When MoO3 (film, deposited at O2 partial pressure 2.7e-4 mbar) is measured, the optical gap is 3.2 eV. When TiO2 (I41/amd, powder, anatase, undoped, from absorption edge at 385 nm, UV-vis diffuse reflectance) is measured, the optical gap is 3.2 eV. When Ga2Te3 (α, 300 K) is measured, the optical gap is 1.2 eV. Researchers measured ZnSe (film, SILAR-grown nanocrystalline film, Zn/Se 52/48) and found that its optical gap is 2.8 eV.